- GaAs (adiabatic, n-type 1e16 to 1e18 cm-3, median of measurements, 300 K): elastic constant C11 (measured) 119 GPa
- AgCl (Fm-3m, NaCl structure): elastic constant C11 (measured) 60 GPa
- ZnSe (cubic, 298 K): elastic constant C11 (measured) 85 GPa
- Mo (298 K): elastic constant C11 (measured) 459 GPa
- W (298 K): elastic constant C11 (measured) 523 GPa
- K (Im-3m, A2, adiabatic, 298 K): elastic constant C11 (measured) 3.7 GPa
- CdGeAs2 (tetragonal, 298 K): elastic constant C11 (measured) 94 GPa
- MgO (cubic, 298 K): elastic constant C11 (measured) 297 GPa
- Cd (hexagonal, isothermal, 293 K): elastic constant C11 (measured) 110 GPa
- MnS (Fm-3m, NaCl structure): elastic constant C11 (measured) 143 GPa
- CsBr (cubic, 298 K): elastic constant C11 (measured) 31 GPa
- SiO2 (β-SiO2, 873 K): elastic constant C11 (measured) 117 GPa
- TiO2 (P42/mnm, rutile, 298 K): elastic constant C11 (measured) 269 GPa
- MgO (Fm-3m, periclase, 298 K): elastic constant C11 (measured) 297 GPa
- ZnS (cubic): elastic constant C11 (measured) 103 GPa
- InSb (F-43m, sphalerite, extrapolated to 0 K, 0 K): elastic constant C11 (measured) 69 GPa
- InP (F-43m, zincblende): elastic constant C11 (measured) 101 GPa
- NaCl (298 K): elastic constant C11 (measured) 49 GPa
- Sn (I41/amd, β (body-centered tetragonal)): elastic constant C11 (measured) 73 GPa
- Al (298 K): elastic constant C11 (measured) 107 GPa
- (NH4)2SO4: elastic constant C11 (measured) 35 GPa
- Cr2O3 (R-3c, 298 K): elastic constant C11 (measured) 374 GPa
- BeO (bromellite): elastic constant C11 (measured) 461 GPa
- (ZrO2)0.8891(Y2O3)0.1109 (cubic, 973 K): elastic constant C11 (measured) 357 GPa
- RbCl (300 K): elastic constant C11 (measured) 37 GPa
- Cu0.77Zn0.23 (α): elastic constant C11 (measured) 145 GPa
- Te (trigonal, constant electric field): elastic constant C11 (measured) 33 GPa
- CaMgSi2O6 (diopside, 298 K): elastic constant C11 (measured) 223 GPa
- CuCl (nantokite): elastic constant C11 (measured) 45 GPa
- Si (398 K): elastic constant C11 (measured) 164 GPa
- Al5SiO9.5 (mullite, 298 K): elastic constant C11 (measured) 282 GPa
- Ge (Fd-3m, diamond, 77 K): elastic constant C11 (measured) 131 GPa